Reported measurements

- (Co0.7Mn0.3)2P (approximate): Curie temperature (lab-measured) 218 K
- Fe2VAl (Fm-3m, polycrystal, Heusler, slowly cooled after 1273 K anneal; quenched material is non-magnetic): Curie temperature (lab-measured) 13 K
- Pr0.65Sr0.33Ca0.02MnO3 (polycrystal, bulk, slightly oxygen deficient (O about 2.93)): Curie temperature (lab-measured) 273 K
- Yb2Fe14B: Curie temperature (lab-measured) 527 K
- MnFeP0.5As0.4Si0.1 (on cooling, first-order transition, 0.01 T): Curie temperature (lab-measured) 292 K
- Ca2FeMoO6 (approximate, ferrimagnetic): Curie temperature (lab-measured) 400 K
- Fe2O3 (Pna21, ε, approximate): Curie temperature (lab-measured) 480 K
- Pr2Fe14B: Curie temperature (lab-measured) 550 K
- HoEr: Curie temperature (lab-measured) 35 K
- Sr2FeMoO6: Curie temperature (lab-measured) 415 K
- Ca(Cu0.78Mn0.22)3Mn4O12 (Im-3, perovskite-like): Curie temperature (lab-measured) 350 K
- Mn1.2Fe0.8P0.74Ge0.26 (polycrystal, mechanically alloyed and spark plasma sintered, 3 K hysteresis): Curie temperature (lab-measured) 277.4 K